AgIn₂ is a metal, with no band gap.

AgGaSe₂ has a 1.8 eV band gap.